NaFeAs (zero resistivity, filamentary, superconducting fraction below 20%) by measurement -> superconducting temperature 8 K
Cr3Ir (Pm-3n, A15) by measurement -> superconducting temperature 0.83 K
HgBa2Ca2Cu3O8.37 (optimum oxygen doping) by measurement -> superconducting temperature 134 K
Mo0.66Re0.34 (Im-3m, A2 (bcc)) by measurement -> superconducting temperature 12 K
Ti0.45V0.5Zr0.05 (polycrystal, β, as-cast) by measurement -> superconducting temperature 7 K
Pb (Fm-3m, A1) by measurement -> superconducting temperature 7.2 K
CeCoIn5 (P4/mmm, HoCoGa5 type) by measurement -> superconducting temperature 2.3 K
La0.8Lu0.2 by measurement -> superconducting temperature 3.4 K
Sn (film, deposited on cryogenic substrate) by measurement -> superconducting temperature 4.7 K
Mo32Ru48P20 (amorphous) by measurement -> superconducting temperature 4.1 K
HgBa2CuO4.06 (maximum Tc, oxygen excess about 0.06) by measurement -> superconducting temperature 95 K
Cd (average of three devices) by measurement -> superconducting temperature 0.52 K
TbMo6Se8 (Chevrel phase) by measurement -> superconducting temperature 5.7 K
CeCu2Si2 (polycrystal, approximate, at zero pressure, sample dependent) by measurement -> superconducting temperature 0.7 K
Nb3Al0.1Sb0.9 (Pm-3n, Cr3Si type) by measurement -> superconducting temperature 3.9 K
GeTe (6.4e+21 carriers per cm³, Ag-doped) by measurement -> superconducting temperature 0.41 K
YBa2Cu3O6.8 (orthorhombic, twinned, oxygen deficiency 0.2) by measurement -> superconducting temperature 86 K
Rh by measurement -> superconducting temperature 0.0003 K
YBa2Cu3O7 (ceramic, orthorhombic, resistive midpoint; nominal oxygen content, 7±δ) by measurement -> superconducting temperature 92 K
SnTa2V by measurement -> superconducting temperature 3.7 K
Ti0.2V0.8 (Im-3m, bcc) by measurement -> superconducting temperature 7.2 K
YBa1.6Sr0.4Cu4O8 (Y-124) by measurement -> superconducting temperature 88 K
WC0.85 (Fm-3m, γ, cubic B1 (NaCl) type, rapidly quenched from melt) by measurement -> superconducting temperature 9 K
NaBi by measurement -> superconducting temperature 2.2 K